Values from experiment

- InP (F-43m, zincblende, 300 K): elastic constant C11 (measured) 101.1 GPa
- SrSO4 (celestite, 298 K): elastic constant C11 (measured) 104.4 GPa